Measured properties

CdO (O 1s, referenced to adventitious C 1s at 284.6 eV, for O) by measurement -> core-level binding energy 528.6 eV
MoO3 (3d5/2, referenced to adventitious C 1s at 284.9 eV, for Mo) by measurement -> core-level binding energy 232.4 eV
Na2PdCl4 (1s, for Na) by measurement -> core-level binding energy 1071.8 eV
NaNO2 (1s, for Na) by measurement -> core-level binding energy 1071.6 eV
CaTiO3 (1s, for O) by measurement -> core-level binding energy 531.3 eV
Au (4f7/2, Fermi level reference, for Au) by measurement -> core-level binding energy 83.8 eV
TaC0.85 (disordered, 4f7/2, for Ta) by measurement -> core-level binding energy 23.35 eV
Pd (N1 (4s), for Pd) by measurement -> core-level binding energy 86 eV
Ir (4p3/2, for Ir) by measurement -> core-level binding energy 494.8 eV
SrMn0.98Ni0.02O3 (P63/mmc, powder, hexagonal, 2p3/2, Mn4+ component, for Mn) by measurement -> core-level binding energy 644.2 eV
Si3N4 (amorphous, film, Si 2p, amorphous phase within Ti-Mo-Si-N film, for Si) by measurement -> core-level binding energy 101.8 eV
U (4d5/2, for U) by measurement -> core-level binding energy 736.2 eV
C3N4 (powder, graphitic, 1s, tertiary N-(C)3 nitrogen, for N) by measurement -> core-level binding energy 400.4 eV
ZnO (Zn 2p, component in corrosion layer on steel, for Zn) by measurement -> core-level binding energy 1021.7 eV
Au (4f7/2, reference energy for calibration, for Au) by measurement -> core-level binding energy 84 eV
Ga2O3 (3d, for Ga) by measurement -> core-level binding energy 21 eV